Laboratory data

| formula | melting point [°C], experimental |
|---|---|
| BCl3 | -107 |